Reported measurements

According to lab measurements, TiO2 (reduction enthalpy, relative to 1/2 O2 gas; first ionisation energy neglected, for O) has a vacancy formation energy of 343 kJ/mol. According to lab measurements, Zn has a vacancy formation energy of 49 kJ/mol.